Reported measurements

| composition | saturation moment per atom [μB], measured |
|---|---|
| Y2Ni6.7 | 0.06 |
| AlCMn3 | 0.76 |
| Fe0.7Co0.3 (approximate, maximum of Slater-Pauling curve) | 2.5 |
| YFe11Ti (I4/mmm, ThMn12 type, average per 3d transition metal atom) | 1.5 |
| Gd (P63/mmc, hcp, 0 K) | 7.6 |
| Co2Cr0.6Fe0.4Al (Pm-3m, film, B2, epitaxial (110) on a-plane Al2O3, grown at 1000 K) | 0.5 |
| LaCo5 (P6/mmm, CaCu5 type, 4.2 K) | 1.2 |
| ErAl3 (saturation reported difficult to reach) | 1.6 |
| Co2VGa (Heusler) | 0.53 |
| NpOs2 (Laves) | 0.17 |
| Ga0.937Mn0.063N (P63mc, film, wurtzite, spontaneous moment, printed per Mn, 2 K) | 0.076 |
| SmOs4Sb12 (filled skutterudite, spontaneous moment per Sm, below 2.6 K, along [001]) | 0.0041 |
| MnCr2S4 (Fd-3m, spinel, canted Yafet-Kittel spin structure) | 0.17 |
| YFe2 (cubic) | 0.97 |
| Ba2Mg2Fe12O22 (Y-type hexaferrite) | 0.18 |
| Pr0.54Ho0.46Co2 (4.2 K) | 0.62 |
| Ce3Fe27.5V1.5H6.5 (C2/m, powder, 298 K) | 1.2 |
| Tm2Fe17C2.5 (P63/mmc, Th2Ni17 type, C content approximate, 4.2 K) | 0.99 |
| Fe (bcc, total moment, extrapolated to 0 K, 0 K) | 2.2 |
| Pr2Fe14B (300 K) | 1.8 |
| Fe2O3 (γ, 0 K) | 0.48 |
| TbCo9Si2 | 0.17 |
| NiCr2O4 (spinel, at 10 kOe, 4.2 K) | 0.047 |
| CsMn0.65Ni0.35F3 (in the basal plane, 4.2 K) | 0.28 |
| Pr5Co19B6 (in 6.5 T, 5 K) | 0.79 |
| Ni (saturation, low temperature) | 0.61 |
| Ni2Mn1.36Co0.04In0.6 (at 5 T, martensitic state, 5 K) | 0.39 |
| DyCo3B2 (at 15 T, 4.2 K) | 1.4 |
| CrS1.19 (NiAs type) | 0.05 |
| Tm (net moment of 4 up 3 down structure, low field, along c, 4.2 K) | 1 |
| Co (P63/mmc, hcp, 0 K) | 1.7 |
| Al0.95V0.05N (printed per dopant cation) | 0.1 |